Measured properties

| composition | linear thermal expansion coefficient [10⁻⁶/K], experimental |
|---|---|
| TiC (mean, 293 to 973 K) | 7.4 |
| Pt (293 to 623 K) | 9.25 |
| Co (hexagonal, measured at 60 C, reduced to room temperature, along c, 298 K) | 15.3 |
| Pu (P21/m, polycrystal, α, simple monoclinic, 350 K) | 49.4 |
| SiC (mirror material, density 3.05 g/cm3 (not fully dense)) | 2.5 |
| Si25As25Te50 (amorphous) | 13 |
| Sb (polycrystal, rhombohedral, 873 K) | 10.3 |
| Ge (300 K) | 5.9 |